Measured properties

- Ca3SiO5 (at 589 nm, triclinic, greatest principal value, 298 K): refractive index (lab-measured) 1.7172
- SiC (F-43m, at 568 nm, beta): refractive index (lab-measured) 2.66